{"formula": "Mg3Mn3B2O10 (pinakiolite, cell setting with beta near 96 deg)", "source": "experimental", "unit cell": "b = 5.98 Å, c = 5.36 Å"}
{"formula": "FeAl2(PO4)2(OH)2 (scorzalite)", "source": "experimental", "unit cell": "a = 7.25 Å, b = 7.301 Å, c = 7.155 Å"}
{"formula": "Al2Si2O5(OH)4 (nacrite, almost orthorhombic cell of 6 unit layers)", "source": "experimental", "unit cell": "a = 5.15 Å"}
{"formula": "Tl (P63/mmc, hcp)", "source": "experimental", "unit cell": "a = 3.47 Å, c = 5.52 Å"}